{"formula": "LiNbO3 (congruent composition, about 48.5 mol% Li2O)", "source": "experimental", "density [g/cm³]": 4.659}
{"formula": "TiF4 (293.7 K)", "source": "experimental", "density [g/cm³]": 2.798}
{"formula": "Ti (P63/mmc, α (hcp), from lattice constants, 293 K)", "source": "experimental", "density [g/cm³]": 4.506}
{"formula": "Mg5(CO3)4(OH)2(H2O)4 (P21/c, hydromagnesite)", "source": "experimental", "density [g/cm³]": 2.236}
{"formula": "Ho2Pb(SiS4)2 (powder, from X-ray lattice parameters)", "source": "experimental", "density [g/cm³]": 4.812}
{"formula": "In2Se3", "source": "experimental", "density [g/cm³]": 5.7}
{"formula": "Zn3B4O9 (triclinic)", "source": "experimental", "density [g/cm³]": 4.22}
{"formula": "SiO2 (P42/mnm, stishovite, calculated from X-ray cell)", "source": "experimental", "density [g/cm³]": 4.28}
{"formula": "Ag8GeS6 (canfieldite (cubic), natural mineral)", "source": "experimental", "density [g/cm³]": 6.266}
{"formula": "PbCO3 (Pnma, cerussite, from cell dimensions)", "source": "experimental", "density [g/cm³]": 6.582}
{"formula": "Cu5.868Pd75.632Si18.5 (amorphous)", "source": "experimental", "density [g/cm³]": 10.33}
{"formula": "Mn4B (orthorhombic, theoretical density)", "source": "experimental", "density [g/cm³]": 6.87}
{"formula": "NaAl(SO4)2(H2O)11 (C2/c, mendozite, X-ray density)", "source": "experimental", "density [g/cm³]": 1.781}
{"formula": "Na3Mg(CO3)2Cl (northupite, calculated from X-ray cell)", "source": "experimental", "density [g/cm³]": 2.4}
{"formula": "USb (Fm-3m, NaCl type)", "source": "experimental", "density [g/cm³]": 9.98}
{"formula": "UO2 (face-centered cubic, theoretical density, 298 K)", "source": "experimental", "density [g/cm³]": 10.97}
{"formula": "PuTl3 (P63/mmc, disordered Mg type, from X-ray cell)", "source": "experimental", "density [g/cm³]": 12.4}
{"formula": "Ni3Si (Pm-3m, cubic, calculated from X-ray lattice constants)", "source": "experimental", "density [g/cm³]": 7.87}
{"formula": "Mg2Si2O6 (Pbca, enstatite)", "source": "experimental", "density [g/cm³]": 3.21}
{"formula": "KNO3 (nitre)", "source": "experimental", "density [g/cm³]": 2.1}
{"formula": "AlP", "source": "experimental", "density [g/cm³]": 2.41}
{"formula": "Cu(BF4)2(H2O)6", "source": "experimental", "density [g/cm³]": 2.175}
{"formula": "Cr7S8", "source": "experimental", "density [g/cm³]": 4.303}
{"formula": "MgFe2O4 (Fd-3m, spinel)", "source": "experimental", "density [g/cm³]": 4.51}